Measured properties

formula & method & formation enthalpy [kcal/mol] \\
\hline
PbCl2 & experiment & -85.491 \\
Dy(IO3)3 (298 K) & experiment & -329 \\